Experimental results

Experiment gives NaNH4SeO4(H2O)2 (293 K) an elastic constant C55 of 5.06 GPa.
Experiments find that Fe2SiO4 (700 K) has an elastic constant C55 of 45.5 GPa.
Experiments find that SbSI (paraelectric phase I, listed as constant-D stiffness, paraelectric phase, 295 K) has an elastic constant C55 of 9.2 GPa.
Experiments find that MgSiO3 (enstatite (orthorhombic)) has an elastic constant C55 of 75.9 GPa.
Experiments find that Al4SiO8 (mullite, 298 K) has an elastic constant C55 of 74.94 GPa.
Experiment gives (NH4)2BeF4 (290 K) an elastic constant C55 of 6.72 GPa.
Experiment gives U (α, 298 K) an elastic constant C55 of 73.42 GPa.
Experiment gives Mg0.94Fe0.06SiO3 (orthorhombic pyroxene, 298 K) an elastic constant C55 of 76.1 GPa.
Experiment gives HIO3 (orthorhombic, 293 K) an elastic constant C55 of 21.9 GPa.
Experiment gives Mg1.8Fe0.2SiO4 (olivine, ambient value from straight-line refit to 3 GPa, 298 K) an elastic constant C55 of 76.9 GPa.
Experiments find that Cs2SO4 (orthorhombic, 293 K) has an elastic constant C55 of 13.19 GPa.
Experiments find that MgSiO3 (enstatite (orthorhombic pyroxene), 298 K) has an elastic constant C55 of 75.9 GPa.
Experiment gives Ba2NaNb5O15 an elastic constant C55 of 66 GPa.
Experiments find that Gd (hexagonal, 298 K) has an elastic constant C55 of 20.89 GPa.
Experiments find that ZnO (film, c-axis-oriented sputtered film on Al2O3, effective constants) has an elastic constant C55 of 38 GPa.
Experiments find that Ru (hexagonal, 298 K) has an elastic constant C55 of 180.6 GPa.
Experiment gives Mg1.84Fe0.15SiO4 (olivine) an elastic constant C55 of 78.3 GPa.
Experiments find that Mg2SiO4 (wadsleyite (β)) has an elastic constant C55 of 122.48 GPa.
Experiments find that LiCsSO4 (Pcmn axis setting, 298 K) has an elastic constant C55 of 15.6 GPa.
Experiments find that Mg0.84Fe0.16SiO3 (orthorhombic (bronzite)) has an elastic constant C55 of 76.4 GPa.
Experiments find that PbMg0.24Nb0.48Ti0.28O3 (PMN-28%PT, orthorhombic-type constants, constant electric field) has an elastic constant C55 of 7.3 GPa.
Experiment gives BaSO4 (barite, 298 K) an elastic constant C55 of 28.7 GPa.
Experiment gives Mg1.82Fe0.18SiO4 (olivine, 298 K) an elastic constant C55 of 76.9 GPa.
Experiment gives CaSO4 (anhydrite, 298 K) an elastic constant C55 of 26.5 GPa.
Experiments find that Al2SiO5 (andalusite, 298 K) has an elastic constant C55 of 88 GPa.
Experiment gives Ni2SiO4 (olivine, 298 K) an elastic constant C55 of 87 GPa.
Experiments find that Mg1.826Fe0.162SiO4 (olivine) has an elastic constant C55 of 77.9 GPa.
Experiment gives MgSiO3 (perovskite, adiabatic, 298 K) an elastic constant C55 of 186 GPa.
Experiment gives Ba0.4Na0.2NbO3 (orthorhombic mm2) an elastic constant C55 of 66.8 GPa.
Experiment gives NaMgF3 (orthorhombic perovskite, 298 K) an elastic constant C55 of 44.8 GPa.
Experiments find that Na2Al2Si3O10(H2O)2 (natrolite) has an elastic constant C55 of 24.8 GPa.
Experiments find that CaFeSi2O6 (hedenbergite, 298 K) has an elastic constant C55 of 63 GPa.